Table 2. Band gap of some solids
Material	E_g (eV)
Li2BaGeS4	3.66
Li4CdGe2S7	3.6